Reported measurements

| composition | magnetic order, measured |
|---|---|
| Mn4N | ferrimagnetic |